| Material | Eg (eV) |
|---|---|
| NbReSi | 0 |
| K₃Li₂Nb₅O₁₅ | 3.2 |